Laboratory data

GaAs (from fit to tunneling oscillation positions, with Al0.3Ga0.7As, Al0.3Ga0.7As's edge is higher, 4.2 K) by measurement -> size of the conduction band offset 226 meV
ZnSe (with ZnS0.25Se0.75) by measurement -> size of the conduction band offset 10 meV
In0.52Al0.48As (approximate, low temperature, type II alignment, with InP) by measurement -> size of the conduction band offset 390 meV
Zn0.85Cd0.15Se (type I, with Zn0.84Mn0.16Se) by measurement -> size of the conduction band offset 208 meV